Values from experiment

composition	band gap (measured) [eV]
BaTi(PO4)2 (298 K)	3.8
CdTe (exciton position extrapolated to 300 K plus binding energy, piezoreflectance, 300 K)	1.5